Reported measurements

| composition | density [g/cm³], experimental |
|---|---|
| Co3O4 (Fd-3m, spinel) | 6.17 |
| As (amorphous) | 4.71 |
| CdGaInS4 (trigonal, calculated from X-ray cell) | 4.455 |
| CsCdF3 (Pm-3m, perovskite (cubic), 298 K) | 5.639 |